[measured] Si (with SiO2, SiO2's edge is higher): size of the conduction band offset = 3.3 eV
[measured] GaN (approximate, Ar pre-treated GaN, annealed at 400 C, from thermionic barrier at 1 V, with Al2O3, Al2O3's edge is higher): size of the conduction band offset = 2.5 eV
[measured] Si (amorphous, film, electron barrier from silicon into the oxide, with SiO2, SiO2's edge is higher): size of the conduction band offset = 3.1 eV
[measured] CuInSe2 ((001) face, CdS on decapped CuInSe2(001), with CdS): size of the conduction band offset = 0.31 eV